Experimental results

composition & method & unit cell \\
\hline
NiK2P4O12(H2O)7 & experiment & a = 13.82 Å, b = 9.64 Å, c = 7.45 Å \\
AlPO4 (P-31c, powder, AlPO-52 (AFT zeolite type), calcined, partially rehydrated) & experiment & a = 13.715 Å, c = 29.676 Å \\
InNb3 (Pm-3n, A15, high-pressure phase) & experiment & a = 5.303 Å \\
W18O49 (monoclinic) & experiment & a = 18.28 Å, c = 13.98 Å \\
NiYb2Be2Si2O10 (gadolinite type) & experiment & a = 4.664 Å, b = 7.385 Å, c = 9.866 Å \\
Tb3Co0.5SnS7 (hexagonal) & experiment & a = 9.663 Å, c = 6.179 Å \\
KCl & experiment & a = 6.23 Å \\
KOs2O6 (Fd-3m, β-pyrochlore) & experiment & a = 10.099 Å \\
Li0.5La0.5TiO3 (cubic) & experiment & a = 3.871 Å \\
SnNbS3 (tetragonal) & experiment & a = 4.05 Å, c = 11.77 Å \\
V0.76Si0.24 (Pm-3n, Cr3Si type) & experiment & a = 4.727 Å \\
Nb6Ni16Ge7 (Fm-3m, Mg6Cu16Si7 type) & experiment & a = 11.425 Å \\
(NH4)3CrF6 (Fm-3m, (NH4)3AlF6 type) & experiment & a = 9.01 Å \\
Tb5Si2BO13 (P63/m, apatite) & experiment & a = 9.257 Å, c = 6.83 Å \\
NaBr (fcc, 298 K) & experiment & a = 5.972 Å \\
ZnGa2Te4 (tetragonal) & experiment & c = 11.85 Å \\
PuNi3 (rhombohedral) & experiment & a = 5 Å, c = 24.35 Å \\
B3N3H6 (tetragonal, 160 K) & experiment & a = 5.463 Å, c = 16.315 Å \\
Nd0.5Sr0.5MnO3 (film, pseudocubic cell, epitaxially strained 80 nm film on SrTiO3 (011), alpha 90.5, beta = gamma = 90.3 deg, 298 K) & experiment & a = 3.905 Å, b = 3.824 Å, c = 3.824 Å \\
BaTiO3 (perovskite) & experiment & a = 3.995 Å, c = 4.034 Å \\
Gd3Ga5S12 (hexagonal) & experiment & a = 6.729 Å, c = 12.87 Å \\
Sn2.20Mo15S19 (hexagonal) & experiment & a = 9.336 Å, c = 18.698 Å \\
Al2O3 (η) & experiment & a = 7.92 Å \\
NbO (cubic) & experiment & a = 4.211 Å \\